- SiO2 (silicalite-1, initial heat, zero-coverage limit, microporous zeolite, for C3H8): heat of adsorption (measured) 38 kJ/mol
- Ir ((111) face, for CO): heat of adsorption (measured) 143 kJ/mol